Laboratory data

formula, source, refractive index
"(NH4)4CdCl6 (at 589 nm, middle principal value)", experimental, 1.6
"LiNbO3 (at 1150 nm, along c)", experimental, 2.1
AgCl (infrared window material), experimental, 2
"AlN (at 589 nm, along c)", experimental, 2.2
"CaMoO4 (I41/a, at 570 nm, powellite, artificial, in the basal plane)", experimental, 2
Ge (at 12000 nm), experimental, 4
ZnS (approximate), experimental, 2.2
"CaSi3Al2O10(H2O)5 (at 589 nm, levynite, in the basal plane)", experimental, 1.5
"Na3AlF6 (film, cryolite, visible region)", experimental, 1.4
"LiI (6Li isotope, Eu-doped, at 470-485 nm)", experimental, 2
"AlO(OH) (at 589 nm, diaspore, greatest principal value)", experimental, 1.8
SrZnF4 (at 589 nm), experimental, 1.5